Values from experiment

Fe5C2 (Fe site with highest field of three, for Fe) by measurement -> hyperfine field 222 kOe
MnTe2 (Pa-3, pyrite, Te site, for Te, 4.2 K) by measurement -> hyperfine field 114 kOe
MnP (lower-frequency line of two, for Mn, 82 K) by measurement -> hyperfine field 110.8 kOe
Mn4N (ε, N site, parallel to magnetisation, for N, 300 K) by measurement -> hyperfine field 39.1 kOe
Fe0.35Co0.65Cl2(H2O)2 (component I, 67% intensity, for Fe, 4.2 K) by measurement -> hyperfine field 262 kOe
FeF3 (for Fe, 300 K) by measurement -> hyperfine field 408 kOe
Cr1.4Fe0.6O3 (R-3c, corundum, for Fe, 77 K) by measurement -> hyperfine field 466 kOe
FeCO3 (Fe2+ site, positive sign, for Fe) by measurement -> hyperfine field 180 kOe